Measured properties

Measurements on SiC (ceramic, typical commercial ceramic) yield a Young's modulus of 407 GPa.

Measurements on Ta (Im-3m, bcc) yield a Young's modulus of 180 GPa.

Measurements on Au (polycrystal, fine bonding wire, from stress-strain curve, 473 K) yield a Young's modulus of 58.7 GPa.

By experiment, one obtains for BaTiO3 (ceramic, poled ceramic, along poling direction, constant field, 298 K) a Young's modulus of 112.4 GPa.

Measurements on Au (293 K) yield a Young's modulus of 71 GPa.

Measurements on TiB2 (ceramic, 6.0 um grain size, density 4.56 g/cm3, 0.16 wt% Ni) yield a Young's modulus of 537 GPa.

Measurements on Al2O3 (film, anodic oxide on Al foil, 490 nm, 298 K) yield a Young's modulus of 122 GPa.

Measurements on Pt (annealed, commercial purity) yield a Young's modulus of 171 GPa.

By experiment, one obtains for Ru0.47Zr0.53 (Pm-3m, film, B2 (CsCl type), as-deposited by cosputtering at 400 C, RuZr phase dominant, 1.8 nm composition modulation, nanoindentation, 298 K) a Young's modulus of 171 GPa.

Measurements on AlN (P63mc, wurtzite) yield a Young's modulus of 354 GPa.

Measurements on K (bcc) yield a Young's modulus of 3.6 GPa.

By experiment, one obtains for BeO (ceramic, 99.5% pure, density 2.86 g/cm3) a Young's modulus of 350 GPa.

By experiment, one obtains for Al2O3 (polycrystal, α, commercial fibre, >99% Al2O3, along fibre axis) a Young's modulus of 373 GPa.

By experiment, one obtains for Be a Young's modulus of 310 GPa.

Measurements on SiC (ceramic, sintered) yield a Young's modulus of 390 GPa.

By experiment, one obtains for Fe2B a Young's modulus of 300 GPa.